Values from experiment

[measured] GaAs (listed as high-temperature value): Debye temperature = 345 K
[measured] RbI (Fm-3m, rock salt, Hill average of measured single-crystal constants, elastic, 300 K): Debye temperature = 108 K
[measured] Sm (approximate value): Debye temperature = 150 K
[measured] CaMgSiO4 (monticellite, elastic): Debye temperature = 570 K
[measured] Os: Debye temperature = 500 K
[measured] Mo0.95Re0.05 (Im-3m, bcc, calorimetric): Debye temperature = 450 K
[measured] NaF (Fm-3m, NaCl structure, from Debye-Waller factors, diffraction, 298 K): Debye temperature = 426 K
[measured] Ca (from low-temperature heat capacity, calorimetric): Debye temperature = 230 K